Experimental results

- Rb2Mn0.5Ni0.5F4 (I4/mmm, K2NiF4 type): magnetic order (experimental) antiferromagnetic
- VOF (P42/mnm, rutile): magnetic order (experimental) antiferromagnetic